According to lab measurements, ZnO (film, acceptor, Zn site, for Li) has a defect level above the valence band of 150 meV.

In the laboratory, GaP (acceptor, for C) shows a defect level above the valence band of 55 meV.

In the laboratory, GaN (P63mc, wurtzite, acceptor, for Hg, 78 K) shows a defect level above the valence band of 410 meV.

According to lab measurements, InP (shallow acceptor, for Mg) has a defect level above the valence band of 41 meV.